Reported measurements

Experiments find that BaF2 ((111) face, cracked and tested in liquid nitrogen) has a surface energy of 0.28 J/m².

Experiments find that SiO2 ((10-11) face, quartz, 77 K) has a surface energy of 0.5 J/m².